Laboratory data

| formula | unit cell, experimental |
|---|---|
| Sb2O5 (monoclinic, axes may be relabelled to match related structures) | a = 12.646 Å, b = 4.782 Å, c = 5.425 Å |
| Fe0.988Mn0.012Sb2 (powder, marcasite, 298 K) | a = 5.834 Å, b = 6.541 Å, c = 3.201 Å |
| CsNd2Fe4As4O2 (I4/mmm, 12442 type) | a = 3.949 Å, c = 32.23 Å |
| ZrO2 (tetragonal, cell with Z = 4) | a = 5.07 Å, c = 5.16 Å |
| CaMgSiO4 (monticellite) | a = 4.82 Å, b = 11.1 Å, c = 6.37 Å |
| CaMg4Al5B3Si6O27(OH)4 (uvite, tourmaline) | a = 15.86 Å, c = 7.19 Å |
| TaSe2 (2H) | c = 12.7 Å |
| RhSi (B31) | a = 5.53 Å |